Experimental results

When Sr3GaSb3 is measured, the shear modulus is 22.3 GPa. Researchers measured MgAl2O4 (Fd-3m, spinel, natural crystal, isotropic Hashin-Shtrikman average of single-crystal constants, 488 K) and found that its shear modulus is 106 GPa. Researchers measured ZnS (F-43m, sphalerite, isotropic average, 298 K) and found that its shear modulus is 31.5 GPa. When Ir (average of experimental values, 298 K) is measured, the shear modulus is 220.41 GPa. When Mo is measured, the shear modulus is 118 GPa. When Hf (hcp) is measured, the shear modulus is 55.8 GPa. Researchers measured AgCl (face centered cubic) and found that its shear modulus is 7.099 GPa. When Sb (291 K) is measured, the shear modulus is 19.6 GPa. When Al2O3 (isotropic average, 1300 K) is measured, the shear modulus is 139.7 GPa. When Ca0.07Ba0.23Co3.95Ni0.05Sb12 (Im-3, polycrystal, filled skutterudite, 96% dense, ball milled and hot pressed, 298 K) is measured, the shear modulus is 55 GPa. When La (298 K) is measured, the shear modulus is 15 GPa. When CaAl2Si2O8 (anorthite, average over crystal directions, 298 K) is measured, the shear modulus is 40 GPa. When Ti3SiC2 (ceramic) is measured, the shear modulus is 134 GPa. When Hg2Cl2 (tetragonal, isotropic Hill average from single-crystal elastic constants, 298 K) is measured, the shear modulus is 6.87 GPa. Researchers measured U and found that its shear modulus is 85 GPa. When NaCl (sqrt(C44(C11-C12)/2) from single-crystal constants, 300 K) is measured, the shear modulus is 15.1 GPa.